SiO2 (amorphous, fused silica, 70 K) was studied experimentally, and its shear modulus equals 30.4 GPa.
As measured, U0.8Pu0.2N (Fm-3m, rock-salt) is found to have a shear modulus of 102 GPa.
C (diamond) was studied experimentally, and its shear modulus equals 500 GPa.
As measured, Pb (Voigt-Reuss-Hill average, 298 K) is found to have a shear modulus of 9 GPa.
As measured, Ag (isotropic aggregate, 293 K) is found to have a shear modulus of 30.3 GPa.
As measured, InP (F-43m) is found to have a shear modulus of 33 GPa.
As measured, W (approximate, sample dependent) is found to have a shear modulus of 148 GPa.
Ge (treated as isotropic solid) was studied experimentally, and its shear modulus equals 56.4 GPa.
As measured, Al67Ti25Ni8 (Pm-3m, L1_2) is found to have a shear modulus of 78 GPa.
As measured, SrCl2 (Fm-3m, fluorite, isotropic Hill average from single-crystal elastic constants, 298 K) is found to have a shear modulus of 14.41 GPa.
As measured, Mg (single-crystal modulus for specimen axis along the given direction, in the basal plane) is found to have a shear modulus of 16.77 GPa.
As measured, Mg2SiO4 (Fd-3m, ringwoodite, aggregate average) is found to have a shear modulus of 119 GPa.
MgAl2O4 (isotropic average from single-crystal moduli, 750 K) was studied experimentally, and its shear modulus equals 103 GPa.
Co (298 K) was studied experimentally, and its shear modulus equals 80 GPa.
Ni (80 K) was studied experimentally, and its shear modulus equals 92.6 GPa.
Al (polycrystal, Hill average of single-crystal elastic constants, 173.2 K) was studied experimentally, and its shear modulus equals 27.5 GPa.
As measured, Cd (static) is found to have a shear modulus of 23 GPa.
GeO2 (amorphous, 298 K) was studied experimentally, and its shear modulus equals 18.1 GPa.
Al2O3 (R-3c, corundum) was studied experimentally, and its shear modulus equals 162 GPa.
Hg2Cl2 (tetragonal, isotropic Hill average from single-crystal elastic constants, 298 K) was studied experimentally, and its shear modulus equals 6.88 GPa.
FeAl2O4 (hercynite, spinel, 298 K) was studied experimentally, and its shear modulus equals 84.5 GPa.
As measured, Ir is found to have a shear modulus of 206 GPa.
Ir (Fm-3m, fcc, annealed, 298 K) was studied experimentally, and its shear modulus equals 210 GPa.
W (single-crystal wire, 0.9 mm diameter, nearly isotropic) was studied experimentally, and its shear modulus equals 150.53 GPa.